{"formula": "Ca2SiO4 (Pnma, olivine, from X-ray cell)", "source": "lab-measured", "density [g/cm³]": 2.969}
{"formula": "Cu (annealed, adopted IACS standard value, 293 K)", "source": "lab-measured", "density [g/cm³]": 8.89}
{"formula": "BN (hexagonal, theoretical (X-ray) density)", "source": "lab-measured", "density [g/cm³]": 2.28}
{"formula": "Na0.8Ca0.2Al1.2Si2.8O8 (oligoclase (plagioclase, triclinic))", "source": "lab-measured", "density [g/cm³]": 2.66}
{"formula": "CrBr2", "source": "lab-measured", "density [g/cm³]": 4.356}
{"formula": "La (α (hexagonal))", "source": "lab-measured", "density [g/cm³]": 6.1453}
{"formula": "Cd0.95Zn0.05Te (polycrystal, vacuum deposited)", "source": "lab-measured", "density [g/cm³]": 5.8}
{"formula": "CuN3", "source": "lab-measured", "density [g/cm³]": 3.35}
{"formula": "Sc (hexagonal)", "source": "lab-measured", "density [g/cm³]": 2.985}
{"formula": "B4C (ceramic, typical polycrystalline ceramic)", "source": "lab-measured", "density [g/cm³]": 2.52}
{"formula": "B3Cl3N3H3 (orthorhombic)", "source": "lab-measured", "density [g/cm³]": 1.58}
{"formula": "BaFe12O19", "source": "lab-measured", "density [g/cm³]": 5.31}
{"formula": "ErMn2 (P63/mmc, powder, MgZn2 type, X-ray density)", "source": "lab-measured", "density [g/cm³]": 8.83}
{"formula": "SiO2 (low-temperature quartz)", "source": "lab-measured", "density [g/cm³]": 2.65}
{"formula": "BaCO3 (witherite, specific gravity of pigment)", "source": "lab-measured", "density [g/cm³]": 4.3}
{"formula": "Ba2GeS4 (orthorhombic, calculated from X-ray cell)", "source": "lab-measured", "density [g/cm³]": 4.185}
{"formula": "Rb2S2", "source": "lab-measured", "density [g/cm³]": 2.79}
{"formula": "Ag8GeS6 (argyrodite)", "source": "lab-measured", "density [g/cm³]": 6.32}
{"formula": "Fe2B (298 K)", "source": "lab-measured", "density [g/cm³]": 7.34}
{"formula": "Pb2P2S6 (monoclinic)", "source": "lab-measured", "density [g/cm³]": 4.66}
{"formula": "Ag3Pb6Sb11S24 (ramdohrite, monoclinic, calculated from X-ray cell)", "source": "lab-measured", "density [g/cm³]": 5.543}
{"formula": "NaBrO3 (cubic)", "source": "lab-measured", "density [g/cm³]": 3.3}
{"formula": "Li3GaP2 (fluorite type)", "source": "lab-measured", "density [g/cm³]": 2.48}
{"formula": "CoSO4 (given as relative density, 298 K)", "source": "lab-measured", "density [g/cm³]": 3.71}
{"formula": "Co2P", "source": "lab-measured", "density [g/cm³]": 7.546}
{"formula": "B4C (ceramic, hot pressed)", "source": "lab-measured", "density [g/cm³]": 2.5}
{"formula": "FeCr2O4", "source": "lab-measured", "density [g/cm³]": 5.08}
{"formula": "CaB2O4 (Pccn, calciborite, measured specific gravity)", "source": "lab-measured", "density [g/cm³]": 2.88}
{"formula": "PbCrO4 (crocoite, specific gravity of mineral)", "source": "lab-measured", "density [g/cm³]": 6}
{"formula": "CsGeCl3 (hexagonal, 298 K)", "source": "lab-measured", "density [g/cm³]": 3.15}
{"formula": "K2MoO2F4 (tetragonal, from lattice constants)", "source": "lab-measured", "density [g/cm³]": 2.78}
{"formula": "Bi2Te3 (tellurobismuthite)", "source": "lab-measured", "density [g/cm³]": 7.815}